Values from experiment

- TiO2 (I41/amd, powder, anatase, Fermi-Dirac fit of absorption edge, diffuse reflectance spectroscopy, 298 K): optical gap (lab-measured) 3.34 eV
- Sn3O4 (hydrothermally grown microspheres): optical gap (lab-measured) 2.62 eV
- CdTe (film, absorption edge, evaporated, substrate at 250 C, optical absorption): optical gap (lab-measured) 1.48 eV
- Fe2O3 (film, α, indirect, sol-gel film, approximate onset, optical absorption onset): optical gap (lab-measured) 2.1 eV
- MnO (UV absorption, 300 K): optical gap (lab-measured) 3.6 eV
- Si3N4 (amorphous, film, LPCVD, Si/N 0.75, contains 4-8% H): optical gap (lab-measured) 5.0 eV
- ZnO (powder, diffuse reflectance): optical gap (lab-measured) 3.24 eV
- GaP (F-43m, zincblende, optical reflectance and absorption, 293 K): optical gap (lab-measured) 2.24 eV
- CdSiAs2: optical gap (lab-measured) 1.55 eV
- CrSi2 (absorption edge): optical gap (lab-measured) 0.35 eV
- MoO3: optical gap (lab-measured) 3.05 eV
- ZnO (P63mc, film, wurtzite, direct; flame CVD film deposited at 200-300 °C, optical transmission): optical gap (lab-measured) 3.2 eV
- EuTe (film, epitaxial layer, absorption edge, optical transmission, 1.7 K): optical gap (lab-measured) 2.25 eV
- SnO2 (film, sputtered transparent conducting film): optical gap (lab-measured) 4.1 eV
- ZnTiO3 (powder, rhombohedral, direct Tauc plot, phase assigned within multiphase powder, diffuse reflectance Tauc plot): optical gap (lab-measured) 3.28 eV
- ZnO (film, 1.8e+20 carriers per cm³, doped with 0.95 at% Al, Burstein-Moss shifted): optical gap (lab-measured) 3.55 eV
- AgAlGeSe4 (298 K): optical gap (lab-measured) 2.02 eV
- ZnO (P63mc, powder, wurtzite, direct-gap Tauc extrapolation, diffuse reflectance, 298 K): optical gap (lab-measured) 3.28 eV
- Sb2S3 (absorption cutoff at 0.74 micron, optical absorption): optical gap (lab-measured) 1.66 eV
- KSb5S8 (crystalline): optical gap (lab-measured) 1.82 eV
- C70 (fullerene, absorption edge at zero pressure, optical absorption): optical gap (lab-measured) 1.78 eV
- La2SiO5 (Dy3+ doped phosphor, diffuse reflectance): optical gap (lab-measured) 4.94 eV
- Sn0.91Sb0.09O2 (film, nominal 9 mol% Sb doping): optical gap (lab-measured) 4.39 eV
- SnO2 (natural crystal, optical transmission, 298 K): optical gap (lab-measured) 3.54 eV